Experimental results

compound & method & heat of fusion [kJ/mol] \\
\hline
LaCl3 & experiment & 54.4 \\
MoCl5 & experiment & 18 \\
Ce (bcc) & experiment & 5.2 \\
Ar (solid) & experiment & 1.17 \\